Experimental results

- MoNi3 (D0a): unit cell (experimental) a = 5.06 Å, b = 4.22 Å, c = 4.45 Å
- Ge2Sb2Te5 (Fm-3m, fcc NaCl type): unit cell (experimental) a = 6.01 Å
- CsPbBr3 (perovskite type): unit cell (experimental) a = 5.87 Å
- Ca4Fe14O25 (R3c, structure I, hexagonal R3c, stabilized by small additions of a third ion): unit cell (experimental) a = 6 Å, c = 95 Å
- NiTe (P63/mmc, powder, NiAs type): unit cell (experimental) a = 3.96 Å
- Cr0.80Os0.20 (bcc): unit cell (experimental) a = 2.92 Å
- PbFe4As10O22 (ludlockite): unit cell (experimental) a = 10.43 Å, b = 12.07 Å, c = 18.35 Å
- KTaO3 (perovskite): unit cell (experimental) a = 3.99 Å
- KAlSiO4 (kaliophilite): unit cell (experimental) a = 27.01 Å, c = 8.56 Å
- Yb2SnS4 (orthorhombic): unit cell (experimental) a = 15.2 Å, b = 8.86 Å, c = 11.28 Å
- Ti0.508Ni0.491Dy0.001 (B19' martensite, matrix phase of solution-treated 1 at.% Dy alloy, EDS composition, 298 K): unit cell (experimental) a = 2.9 Å, b = 4.12 Å, c = 4.65 Å
- Re2N (Fm-3m, NaCl type): unit cell (experimental) a = 3.92 Å
- LaSb0.5Te1.5 (orthorhombic): unit cell (experimental) a = 4.48 Å, b = 4.4 Å, c = 9.26 Å
- Na5Lu9F32 (orthorhombic): unit cell (experimental) a = 5.46 Å, b = 38.63 Å, c = 7.72 Å
- Ca(OH)2 (P-3m1): unit cell (experimental) a = 3.59 Å, c = 4.91 Å
- La0.9Sr0.1Ga0.8Mg0.2O3 (orthorhombic, oxygen-deficient, O3-delta; sample contained LaSrGa3O7 impurity, 298 K): unit cell (experimental) a = 5.51 Å, b = 7.82 Å, c = 5.54 Å